By experiment, one obtains for Si (crystalline, 300 K) a density of 2.32 g/cm³. Measurements on PH3 (X-ray density, 138 K) yield a density of 0.896 g/cm³. Measurements on Ar (solid, solid near melting point) yield a density of 1.636 g/cm³. Measurements on GeS2 (orthorhombic, 287 K) yield a density of 2.94 g/cm³. Measurements on Na4P2O7(H2O)10 (given as specific gravity) yield a density of 1.82 g/cm³. By experiment, one obtains for Pu2O3 a density of 10.6 g/cm³. By experiment, one obtains for SiO2 (amorphous, film, thermal oxide grown in pure oxygen) a density of 2.27 g/cm³. Measurements on CsNO3 yield a density of 3.635 g/cm³. By experiment, one obtains for NiFe2O4 (Fd-3m, trevorite, 298 K) a density of 5.369 g/cm³. By experiment, one obtains for KCl (295 K) a density of 1.9874 g/cm³. By experiment, one obtains for CuSCN (288 to 298 K) a density of 2.85 g/cm³. By experiment, one obtains for CaSiO3 (P-1, wollastonite, 298 K) a density of 2.909 g/cm³. Measurements on KAl2(AlSi3O10)(OH)2 (muscovite) yield a density of 2.75 g/cm³. Measurements on KB5O6(OH)4(H2O)2 (Aea2, santite, measured specific gravity) yield a density of 1.74 g/cm³. Measurements on AlPO4 (orthorhombic (pseudotetragonal), calculated from X-ray cell) yield a density of 2.28 g/cm³. By experiment, one obtains for AlPO4(H2O)2 (variscite) a density of 2.55 g/cm³. Measurements on Po (rhombohedral, 293 K) yield a density of 9.4 g/cm³. Measurements on NiSe2 (Pa-3, penroseite, from X-ray cell) yield a density of 6.7 g/cm³. Measurements on CaCuAlSi2O6(OH)3 (papagoite) yield a density of 3.25 g/cm³. Measurements on CsI (Pm-3m, CsCl type, undoped) yield a density of 4.51 g/cm³. By experiment, one obtains for Na2Mg(MoO4)2(H2O)2 (powder, triclinic, X-ray density) a density of 3.14 g/cm³. By experiment, one obtains for Pb10Te6O20(OH)14(CrO4)(H2O)5 (chromschieffelinite, orthorhombic, calculated from X-ray cell) a density of 6.04 g/cm³. Measurements on Cr2O3 (bulk, 296 K) yield a density of 5.22 g/cm³. By experiment, one obtains for NaV2O4F (Pmmn, directly measured density) a density of 3.5 g/cm³.